| composition | static permittivity, experimental |
|---|---|
| LiTaO3 (300 K) | 58 |
| CaTiO3 (ceramic, at 1 MHz, 298 K) | 167.7 |
| Ca(Ho0.5Nb0.5)O3 (ceramic, sintered at 1550 C) | 23 |
| Na0.46K0.04Bi0.5TiO3 (rhombohedral, poled, at 1 kHz, along [111], 298 K) | 435 |
| Pb0.87La0.13(Zr0.7Ti0.3)0.9675O3 (ceramic, fired at 1370 C, after 4 kV/mm DC treatment, 298 K) | 2431 |
| PbMg0.2233Nb0.4467Ti0.33O3 (poled, free (constant stress), perpendicular to poling axis, in the basal plane) | 1600 |
| LiCl (Fm-3m, NaCl structure, 75 K) | 11.12 |
| TiO2 (rutile, crystal is anisotropic, 298 K) | 100 |
| Ge | 16.8 |
| AlPO4 (berlinite, unclamped, along c) | 4.62 |
| SiO2 (amorphous, fused silica, at 1 MHz, 473 K) | 3.9 |
| SrHo0.5Ta0.5O3 (ceramic, microwave frequency) | 28 |
| BN (ceramic, hot pressed, microwave to millimetre-wave) | 4.87 |
| PbTi0.4606Zr0.5194Cd0.01W0.01O3 (ceramic, poled, constant stress, along poling axis, along c) | 560 |
| Mg2.15Al4Si5O18 (ceramic, microwave frequency, Mg-rich nonstoichiometric, sintered at 1430 C) | 4.75 |
| SrTiO3 (ceramic) | 270 |
| BaTiO3 (tetragonal, along c, 298 K) | 150 |
| Pb0.75Ca0.25TiO3 (ceramic, poled, constant stress, along poling axis, 298 K) | 163 |
| BaTiO3 (along c, 298 K) | 83 |
| Bi12(B0.5P0.5)O20 (ceramic, microwave frequency) | 37.4 |
| SiO2 (hexagonal, at 1 MHz, in the basal plane, 298 K) | 4.5 |
| Ba3.75Nd9.5Ti18O54 (Pnma, ceramic, at 3 GHz) | 80 |
| BN (ceramic, 298 K) | 4.2 |
| Si (low frequency (e.g. 60 Hz or 1 kHz)) | 11.9 |